[experimental] EuTiO3 (G-type): magnetic order = antiferromagnetic